[measured] PbFe12O19 (M-type hexagonal ferrite, 293 K): magnetic anisotropy constant = 0.22 MJ/m³
[measured] Fe0.1Co0.4Ni0.5 (473 K): magnetic anisotropy constant = -0.0054 MJ/m³